By experiment, one obtains for GaCl3 (298 K) a formation enthalpy of -125 kcal/mol.
By experiment, one obtains for Sb2O5 (298 K) a formation enthalpy of -232 kcal/mol.
Measurements on TmH2 (from dissociation pressures) yield a formation enthalpy of -53.8 kcal/mol.
By experiment, one obtains for Na2Si2O5 (298.15 K) a formation enthalpy of -590.78 kcal/mol.
By experiment, one obtains for BaO a formation enthalpy of -126.38 kcal/mol.
By experiment, one obtains for SbBr3 (298 K) a formation enthalpy of -59.9 kcal/mol.
By experiment, one obtains for PBr5 (relative to white phosphorus) a formation enthalpy of -64.5 kcal/mol.
Measurements on RbBr (Fm-3m, NaCl type, 298 K) yield a formation enthalpy of -93 kcal/mol.
Measurements on MgCr2O4 (298 K) yield a formation enthalpy of -426.3 kcal/mol.
By experiment, one obtains for Sr4Al2O7 (β, 298 K) a formation enthalpy of -975.08 kcal/mol.
Measurements on YCl3 (γ, 298 K) yield a formation enthalpy of -234.8 kcal/mol.
By experiment, one obtains for Ba(OH)2(H2O) (298 K) a formation enthalpy of -299 kcal/mol.
By experiment, one obtains for MoO2 (298 K) a formation enthalpy of -141 kcal/mol.
Measurements on ZnSiO3 (298 K) yield a formation enthalpy of -294.6 kcal/mol.
Measurements on Bi2Te3 (298 K) yield a formation enthalpy of -18.8 kcal/mol.
Measurements on CeC2 (derived from sublimation enthalpy, 298 K) yield a formation enthalpy of -19.5 kcal/mol.
By experiment, one obtains for GaP (298 K) a formation enthalpy of -24.4 kcal/mol.
By experiment, one obtains for Yb2O3 (body-centred cubic, 298 K) a formation enthalpy of -433.7 kcal/mol.
Measurements on P2O5 (M form, from white P, 291 K) yield a formation enthalpy of -360 kcal/mol.
By experiment, one obtains for UBr2Cl (relative to gaseous Br2 or I2, inferred from tabulated entropies, 298 K) a formation enthalpy of -191.9 kcal/mol.
By experiment, one obtains for Tl2O a formation enthalpy of -42.3 kcal/mol.
Measurements on NaHSe (II) yield a formation enthalpy of -27.8 kcal/mol.
By experiment, one obtains for Ag2SeO4 (298 K) a formation enthalpy of -94.7 kcal/mol.
By experiment, one obtains for GdOCl (298 K) a formation enthalpy of -235.1 kcal/mol.
By experiment, one obtains for Ca2Al2O5 (amorphous, glass, 298 K) a formation enthalpy of -695 kcal/mol.
Measurements on DyCl3(H2O)6 (298 K) yield a formation enthalpy of -686 kcal/mol.
Measurements on Pb2SiO4 (298 K) yield a formation enthalpy of -329.3 kcal/mol.
Measurements on NaNO3 (soda niter, 298 K) yield a formation enthalpy of -111.54 kcal/mol.
By experiment, one obtains for Sb2O3 (orthorhombic, 298 K) a formation enthalpy of -166.97 kcal/mol.
By experiment, one obtains for LaS2 (298 K) a formation enthalpy of -145 kcal/mol.
By experiment, one obtains for NaClO4 (298 K) a formation enthalpy of -92.18 kcal/mol.
Measurements on HoI3 (298 K) yield a formation enthalpy of -149 kcal/mol.